{"formula": "V2O5 (film, at 600 nm, sol-gel, sol synthesized at 55 °C, annealed 320 °C)", "source": "measured", "refractive index": 1.93}
{"formula": "Na2Cr2O7(H2O)2 (at 589 nm, monoclinic, greatest principal value)", "source": "measured", "refractive index": 1.751}
{"formula": "Ba2Si3O8 (at 589 nm, orthorhombic, least principal value)", "source": "measured", "refractive index": 1.62}
{"formula": "Na0.482Ca0.518Al1.518Si2.482O8 (at 589 nm, plagioclase (labradorite), high-temperature, greatest principal value)", "source": "measured", "refractive index": 1.5621}
{"formula": "Be2(BO3)(OH) (Pbca, at 589 nm, hambergite, middle principal value)", "source": "measured", "refractive index": 1.58}
{"formula": "Mn16(AsO2OH)3(Si12O30)(OH)14 (at 589 nm, schallerite, in the basal plane)", "source": "measured", "refractive index": 1.704}
{"formula": "KH2PO4 (at 1152.28 nm, along c)", "source": "measured", "refractive index": 1.4589}
{"formula": "TiO2 (P42/mnm, at 589 nm, rutile, average over directions)", "source": "measured", "refractive index": 2.755}
{"formula": "AlN (at 589 nm, hexagonal, least principal value)", "source": "measured", "refractive index": 2.13}
{"formula": "Ca3Al6Si18O48(H2O)18 (at 589 nm, epistilbite, greatest principal value)", "source": "measured", "refractive index": 1.512}
{"formula": "MgSO4(H2O)6 (at 589 nm, hexahydrite, middle principal value)", "source": "measured", "refractive index": 1.453}
{"formula": "InN (P63mc, wurtzite, near the band gap energy, 298 K)", "source": "measured", "refractive index": 2.9}
{"formula": "Mn(ClO4)2(H2O)6 (at 589 nm, along c)", "source": "measured", "refractive index": 1.475}
{"formula": "MgSiO3 (at 589 nm, enstatite, natural gem material, typical value, greatest principal value)", "source": "measured", "refractive index": 1.668}
{"formula": "Mg2CO3(OH)2(H2O)3 (artinite, single tabulated value)", "source": "measured", "refractive index": 1.534}
{"formula": "KNbO3 (at 633 nm)", "source": "measured", "refractive index": 2.2}